Reported measurements

By experiment, one obtains for Ba3ZnNb2O9 (ceramic, microwave, small Ba3W2O9 addition) a static permittivity of 39.